{"formula": "SiO2 (P42/mnm, stishovite (rutile), 293 to 873 K)", "source": "lab-measured", "volume thermal expansion coefficient [10⁻⁶/K]": 18.6}
{"formula": "NaAlSi3O8 (albite, unit-cell expansion, mean over range, 297 to 1023 K)", "source": "lab-measured", "volume thermal expansion coefficient [10⁻⁶/K]": 29}
{"formula": "VOCl (78 to 300 K)", "source": "lab-measured", "volume thermal expansion coefficient [10⁻⁶/K]": 37}
{"formula": "As2O5 (273 to 323 K)", "source": "lab-measured", "volume thermal expansion coefficient [10⁻⁶/K]": 110}
{"formula": "CaCO3 (R-3c, calcite, 500 K)", "source": "lab-measured", "volume thermal expansion coefficient [10⁻⁶/K]": 20.8}
{"formula": "Fe (273 to 373 K)", "source": "lab-measured", "volume thermal expansion coefficient [10⁻⁶/K]": 35.5}
{"formula": "Lu (P63/mmc, hcp, 297 K)", "source": "lab-measured", "volume thermal expansion coefficient [10⁻⁶/K]": 29.6}
{"formula": "Al3.92Cr0.50Si1.58O9.79 (Pbam, mullite, about 10 wt% Cr2O3, 1273 to 1873 K)", "source": "lab-measured", "volume thermal expansion coefficient [10⁻⁶/K]": 22.9}
{"formula": "SrO (Fm-3m, rock salt, 298 K)", "source": "lab-measured", "volume thermal expansion coefficient [10⁻⁶/K]": 42}
{"formula": "Au (160 K)", "source": "lab-measured", "volume thermal expansion coefficient [10⁻⁶/K]": 38.9}
{"formula": "CaMgSi2O6 (Ca-pyroxene)", "source": "lab-measured", "volume thermal expansion coefficient [10⁻⁶/K]": 33}
{"formula": "PbO (195 to 289 K)", "source": "lab-measured", "volume thermal expansion coefficient [10⁻⁶/K]": 55}